In the laboratory, HfC (fcc, 100 g load) shows a microindentation hardness of 2830 kgf/mm². According to lab measurements, Fe0.96Ge0.04 (α solid solution, heat treated at 1000 C) has a microindentation hardness of 140 kgf/mm². According to lab measurements, Cu2SnS3 (B3) has a microindentation hardness of 283 kgf/mm². According to lab measurements, CrB2 (P6/mmm, AlB2 type, 100 g load) has a microindentation hardness of 1800 kgf/mm². According to lab measurements, Ta has a microindentation hardness of 100 kgf/mm². In the laboratory, Mo2B (tetragonal) shows a microindentation hardness of 2500 kgf/mm². In the laboratory, Cr5Si3 (50 g load) shows a microindentation hardness of 1280 kgf/mm². In the laboratory, Bi4Te7Ge shows a microindentation hardness of 30 kgf/mm². In the laboratory, Cr3C2 shows a microindentation hardness of 2650 kgf/mm². According to lab measurements, Cd4Sb3 has a microindentation hardness of 180 kgf/mm². In the laboratory, ZnSnP2 (I-42d, chalcopyrite) shows a microindentation hardness of 650 kgf/mm². In the laboratory, TiN (cubic) shows a microindentation hardness of 1700 kgf/mm². According to lab measurements, CrSi2 (100 g load) has a microindentation hardness of 1150 kgf/mm². According to lab measurements, TiN (fcc) has a microindentation hardness of 1994 kgf/mm². In the laboratory, ThC2 (50-100 g load) shows a microindentation hardness of 600 kgf/mm². In the laboratory, WSi2 (100 g load) shows a microindentation hardness of 1070 kgf/mm². In the laboratory, NdB6 (cubic) shows a microindentation hardness of 2530 kgf/mm². In the laboratory, MoB2 (P6/mmm, AlB2 type, 100 g load) shows a microindentation hardness of 1280 kgf/mm². In the laboratory, ZrO2 (monoclinic) shows a microindentation hardness of 1200 kgf/mm². According to lab measurements, Cu0.960Sn0.040 (film, electrodeposited, 7.3 wt% Sn) has a microindentation hardness of 195 kgf/mm². In the laboratory, Sc2O3 shows a microindentation hardness of 815 kgf/mm². According to lab measurements, VN has a microindentation hardness of 1520 kgf/mm². In the laboratory, Cr3C2 (Pnma, D5_10) shows a microindentation hardness of 1350 kgf/mm². According to lab measurements, W2B (I4/mcm, C16, tetragonal, 50 g load) has a microindentation hardness of 2350 kgf/mm².